## Fe0.970Ni0.030 (powder, bcc, 291 K)
Experimental results
unit cell: a = 2.862 Å

## UV3O10.33
Experimental results
unit cell: a = 12 Å, b = 6.9 Å, c = 16.71 Å